As measured, Co2SiO4 (298 K) is found to have a formation enthalpy of -1408 kJ/mol.

Co9S8 was studied experimentally, and its formation enthalpy equals -820 kJ/mol.

As measured, Tl2Te (298 K) is found to have a formation enthalpy of -92 kJ/mol.

V2O3 (karelianite, 298 K) was studied experimentally, and its formation enthalpy equals -1226 kJ/mol.